{"formula": "Ni (for Mg, 1400 to 1600 K)", "source": "measured", "diffusion prefactor D0 [cm²/s]": 0.44}
{"formula": "Ce (for Ce, 992 to 1044 K)", "source": "measured", "diffusion prefactor D0 [cm²/s]": 0.0085}